{"formula": "Si8Mg2Al2O20(OH)2(H2O)8 (palygorskite, orthorhombic)", "source": "measured", "unit cell": "a = 5.21 Å, b = 17.89 Å, c = 12.77 Å"}
{"formula": "Mo6S8 (β, unstable high-temperature variety)", "source": "measured", "unit cell": "a = 9.1 Å, c = 11.3 Å"}
{"formula": "Ba7.99Ga15.84Cu0.004Sn30.16 (I-43m, 1.8e+20 carriers per cm³, type-VIII clathrate, p-type, 300 K)", "source": "measured", "unit cell": "a = 11.591 Å"}
{"formula": "YbI2 (hexagonal)", "source": "measured", "unit cell": "a = 4.503 Å, c = 6.972 Å"}